## Ca2SiO4 (at 589 nm, β (larnite), greatest principal value)
Measured results
refractive index: 1.73

## Mg6Cr2(OH)16CO3(H2O)4 (stichtite, single tabulated value)
Measured results
refractive index: 1.542

## Ca(VO)(Si4O10)(H2O)4 (Pnma, at 589 nm, cavansite, greatest principal value)
Measured results
refractive index: 1.551

## K0.95Li0.05Ta0.4Nb0.6O3 (at 633 nm, tetragonal, in the basal plane, 298 K)
Measured results
refractive index: 2.2674

## ZrO2 (monoclinic)
Measured results
refractive index: 2.15

## NaAlSiO4 (at 589 nm, carnegieite (triclinic), greatest principal value)
Measured results
refractive index: 1.514

## ZnS (in transparent region)
Measured results
refractive index: 2.2

## Na6Mg(SO4)4 (at 589 nm, vanthoffite, least principal value)
Measured results
refractive index: 1.4855

## H2MnAl(PO4)2(OH)(H2O)6 (at 589 nm, sinkankasite, middle principal value)
Measured results
refractive index: 1.529

## FePO4(H2O)2 (at 589 nm, phosphosiderite)
Measured results
refractive index: 1.728

## CaAl2Si4O12(H2O)4 (at 589 nm, laumontite, fully hydrated, greatest principal value)
Measured results
refractive index: 1.525

## HfO2 (film, at 616.8 nm)
Measured results
refractive index: 1.931

## K4Ce(SO4)4(H2O)2 (greatest principal value, 298 K)
Measured results
refractive index: 1.595

## MgHPO4(H2O)3 (at 589 nm, orthorhombic, middle principal value)
Measured results
refractive index: 1.52

## Tl3AsSe3 (at 11000 nm, along c)
Measured results
refractive index: 3.152

## ZnAl2O4 (at 589 nm, gahnite)
Measured results
refractive index: 1.8

## Ca4Al2O7(H2O)12 (at 589 nm, middle principal value)
Measured results
refractive index: 1.533

## Mg3Si4O10(OH)2 (powder, talc, pigment, single average value)
Measured results
refractive index: 1.57

## NH4Tb(SO4)2(H2O)4 (n_x of biaxial crystal, least principal value)
Measured results
refractive index: 1.54

## NH4Ho(SO4)2(H2O)4 (n_y of biaxial crystal)
Measured results
refractive index: 1.557

## As4S4 (at 671 nm, realgar, least principal value)
Measured results
refractive index: 2.46

## K2ZrF6 (monoclinic)
Measured results
refractive index: 1.465

## HgI2 (at 589 nm, middle principal value)
Measured results
refractive index: 2.748

## Al (at 650 nm, bulk metal)
Measured results
refractive index: 1.24